Experiment gives Al (ccp) a melting point of 933 K.
Experiments find that NaCN has a melting point of 835 K.
Experiments find that FeS (I) has a melting point of 1468 K.
Experiment gives Li5AlO4 a melting point of 1320 K.
Experiments find that PSBr3 has a melting point of 310.8 K.
Experiment gives KAlSi3O8 a melting point of 1473 K.
Experiment gives Ag3AsS3 (R3c, proustite) a melting point of 769 K.
Experiment gives Cs2O a melting point of 763.15 K.
Experiment gives Tl a melting point of 580 K.
Experiments find that GeO2 has a melting point of 1389 K.
Experiments find that AgBr has a melting point of 703 K.
Experiment gives H2 (solid, 99.79% parahydrogen, triple point) a melting point of 13.803 K.
Experiment gives Zn (hcp) a melting point of 692 K.
Experiment gives HgCl2 a melting point of 553.2 K.
Experiment gives LiInSe2 (Pna21, orthorhombic) a melting point of 1188 K.
Experiment gives Al (fcc, 99.996% purity) a melting point of 933 K.
Experiments find that MgO has a melting point of 3200 K.
Experiment gives GaP (zincblende) a melting point of 1740 K.
Experiment gives Pt (approximate) a melting point of 2044 K.
Experiment gives SCl4 (decomposes above this temperature) a melting point of 242 K.
Experiment gives CoPt a melting point of 1773 K.
Experiments find that TlBi2 has a melting point of 484 K.
Experiments find that Np has a melting point of 916.84 K.
Experiment gives ThS2 (column does not distinguish melting from decomposition) a melting point of 2178 K.
Experiment gives Co (fcc) a melting point of 1766 K.
Experiments find that W (Im-3m, bcc) has a melting point of 3636 K.
Experiments find that Eu has a melting point of 1095 K.
Experiment gives GaP a melting point of 1738 K.
Experiment gives Se a melting point of 488 K.
Experiment gives O2 (solid) a melting point of 54.39 K.
Experiments find that ScCu (Pm-3m, B2) has a melting point of 1399 K.
Experiments find that W (Im-3m, bcc) has a melting point of 3693 K.